PbTe by measurement -> pressure slope of the gap -70 meV/GPa
Hg0.93Cd0.07Te (signed Gamma6-Gamma8 gap E0) by measurement -> pressure slope of the gap 94 meV/GPa
InP (direct gap E0, linear term of quadratic fit) by measurement -> pressure slope of the gap 75 meV/GPa
InSb (direct) by measurement -> pressure slope of the gap 155 meV/GPa
GaN (P63mc, wurtzite, direct gap, linear coefficient of quadratic fit, from bound-exciton line, photoluminescence under pressure) by measurement -> pressure slope of the gap 39 meV/GPa
CdTe (F-43m, zincblende, direct gap) by measurement -> pressure slope of the gap 80 meV/GPa
CdIn2S4 (Fd-3m, spinel, indirect gap, optical absorption, 298 K) by measurement -> pressure slope of the gap 71 meV/GPa
C70 (fullerene, measured up to 2.8 GPa, photoluminescence) by measurement -> pressure slope of the gap -90 meV/GPa
InSb (direct, zone-centre minimum) by measurement -> pressure slope of the gap 155 meV/GPa
CdS (direct gap, linear coefficient) by measurement -> pressure slope of the gap 42 meV/GPa
InSb (F-43m, zincblende, direct gap) by measurement -> pressure slope of the gap 157 meV/GPa
GaAs (direct gap, linear term of quadratic fit up to 180 kbar, optical absorption, 298 K) by measurement -> pressure slope of the gap 126 meV/GPa
GaAs (direct gap, linear coefficient of quadratic fit, from near-band-edge emission, photoluminescence, 10 K) by measurement -> pressure slope of the gap 122 meV/GPa
GaSb (direct) by measurement -> pressure slope of the gap 145 meV/GPa